Measured properties

## (NH4)GaPO4(OH) (monoclinic)
Experimental results
unit cell: a = 8.564 Å, b = 6.039 Å, c = 4.488 Å

## Pd4Si (triclinic)
Experimental results
unit cell: a = 4.402 Å, b = 7.7 Å, c = 8.99 Å

## TaN (P6/mmm, ε, CoSn type (B35))
Experimental results
unit cell: a = 5.185 Å, c = 2.908 Å

## HfP (TiP type, hexagonal)
Experimental results
unit cell: a = 3.65 Å, c = 12.37 Å

## Ta3Ni1.5Al1.5C (Fd-3m, eta (filled Ti2Ni type))
Experimental results
unit cell: a = 11.51 Å

## Ga (orthorhombic, axes set with c longest, 297 K)
Experimental results
unit cell: a = 4.52 Å, b = 4.526 Å, c = 7.663 Å

## Cu2GeSe3 (tetragonal)
Experimental results
unit cell: c = 5.489 Å

## TlGdSe2 (monoclinic)
Experimental results
unit cell: a = 7.38 Å, b = 16.38 Å, c = 4.26 Å

## TlFeI3 (powder, NH4CdCl3 type, 293 K)
Experimental results
unit cell: a = 9.967 Å, b = 4.241 Å, c = 15.981 Å

## V3Se4 (Cr3S4 type, body-centred I2/m cell)
Experimental results
unit cell: a = 6.17 Å, b = 3.44 Å, c = 11.86 Å

## ZrSi2 (C49)
Experimental results
unit cell: a = 3.725 Å, b = 14.774 Å, c = 3.664 Å

## ScB12 (cubic)
Experimental results
unit cell: a = 7.422 Å

## (La0.19Sm0.21Dy0.21Er0.20Gd0.19)2O3 (powder, B-type (monoclinic, Sm2O3 type), laser melted, annealed 60 days, 298 K)
Experimental results
unit cell: a = 14.18 Å, b = 3.584 Å, c = 8.797 Å

## LaGa0.62Sn0.32Sb2 (LaSn0.75Sb2 type, orthorhombic)
Experimental results
unit cell: a = 4.375 Å, b = 23.009 Å, c = 4.418 Å

## LaInO3 (orthorhombic perovskite, 298 K)
Experimental results
unit cell: a = 5.723 Å, b = 5.914 Å, c = 8.207 Å

## Al6Si2O13 (3:2 mullite, 298 K)
Experimental results
unit cell: a = 7.557 Å, b = 7.688 Å, c = 2.884 Å